## Cu0.46Nb6S2.54 (Ta2P type)
Measured results
unit cell: a = 11.613 Å, b = 14.434 Å, c = 3.395 Å

## Ir (film, epitaxial on MgO (100))
Measured results
unit cell: a = 3.839 Å

## BaY2O4 (powder, 298 K)
Measured results
unit cell: a = 10.364 Å, b = 12.081 Å, c = 3.441 Å

## Zn0.6Ge0.4Mn2O4 (spinel)
Measured results
unit cell: a = 8.5 Å